As measured, Al2O3 (ceramic, 99.9 wt% alumina) is found to have a Young's modulus of 386 GPa.
As measured, SiC (particulate reinforcement) is found to have a Young's modulus of 400 GPa.
Zn (hcp, guideline value, varies with purity and microstructure) was studied experimentally, and its Young's modulus equals 95 GPa.
As measured, NbC (polycrystal, dense surface layer on iron) is found to have a Young's modulus of 505.3 GPa.
As measured, W (bcc, 293 K) is found to have a Young's modulus of 400 GPa.
As measured, Pt0.678Rh0.322 (20 wt% Rh, 298 K) is found to have a Young's modulus of 245.9 GPa.
GaAs (derived from single-crystal elastic constants, along [011]) was studied experimentally, and its Young's modulus equals 121.3 GPa.
Zr52.5Ti2.5Al15Ni10Cu20 (amorphous, bulk metallic glass) was studied experimentally, and its Young's modulus equals 92 GPa.
As measured, Cr3C2 is found to have a Young's modulus of 400 GPa.
W (polycrystal, bcc, ultrafine-grained, from bulk, high-pressure torsion at 300 C) was studied experimentally, and its Young's modulus equals 394 GPa.
NaCl was studied experimentally, and its Young's modulus equals 43 GPa.
Cd (93 K) was studied experimentally, and its Young's modulus equals 68.65 GPa.
Co (polycrystal, sintered and forged, 99.9% Co, 773 K) was studied experimentally, and its Young's modulus equals 176.52 GPa.
BiCuSeO (polycrystal, 298 K) was studied experimentally, and its Young's modulus equals 76.5 GPa.
As measured, BN (ceramic, hexagonal, hot-pressed, 97% BN, perpendicular to molding pressure, 573 K) is found to have a Young's modulus of 23.9 GPa.
As measured, Fe (polycrystal, average modulus, 298 K) is found to have a Young's modulus of 207 GPa.